According to lab measurements, CeC2 has a melting point of 2300 °C.

In the laboratory, Se (trigonal (γ-Se)) shows a melting point of 220 °C.

In the laboratory, ICl shows a melting point of 27 °C.

In the laboratory, InCl shows a melting point of 211 °C.

According to lab measurements, Zr4Si (incongruent) has a melting point of 1630 °C.

In the laboratory, K2WO4 shows a melting point of 929 °C.

In the laboratory, InP shows a melting point of 1071 °C.

In the laboratory, NbCl5 (Nb2Cl10 type) shows a melting point of 204 °C.

According to lab measurements, NH3 (solid) has a melting point of -77 °C.

According to lab measurements, Pt2Al3 has a melting point of 1527 °C.

In the laboratory, Gd2Hf2O7 (Fd-3m, pyrochlore, congruent) shows a melting point of 2440 °C.

According to lab measurements, TiO2 (P42/mnm, rutile) has a melting point of 1825 °C.

In the laboratory, H3SiCl shows a melting point of -118 °C.

In the laboratory, Cu3SbS3 (high skinnerite) shows a melting point of 607.5 °C.

In the laboratory, Th (beta, bcc) shows a melting point of 1750 °C.

According to lab measurements, AlNH4(SO4)2(H2O)12 (ammonium alum) has a melting point of 94.5 °C.

According to lab measurements, GaP (F-43m, zincblende) has a melting point of 1457 °C.

In the laboratory, Au10Sn (β, incongruent) shows a melting point of 532 °C.

According to lab measurements, Sn has a melting point of 230 °C.

In the laboratory, HgTe shows a melting point of 665 °C.

According to lab measurements, LaSi2 (β) has a melting point of 1520 °C.

In the laboratory, Pu (ε, cubic) shows a melting point of 639.5 °C.

In the laboratory, PbSO4(PbO) (monoclinic) shows a melting point of 977 °C.

In the laboratory, PuF3 (P-3c1, LaF3 type) shows a melting point of 1425 °C.

In the laboratory, Zn (rounded to nearest 10 C) shows a melting point of 420 °C.

In the laboratory, SiS2 shows a melting point of 1090 °C.

According to lab measurements, Mg2Si has a melting point of 1070 °C.

In the laboratory, Cu0.581Ni0.419 (nominal Cu-40 wt% Ni) shows a melting point of 1220 °C.

In the laboratory, SF6 (under pressure) shows a melting point of -50.7 °C.

According to lab measurements, S (β) has a melting point of 114.6 °C.

According to lab measurements, BaY2F8 (C2/m, monoclinic) has a melting point of 960 °C.

In the laboratory, Ta2C (incongruent, peritectic) shows a melting point of 3500 °C.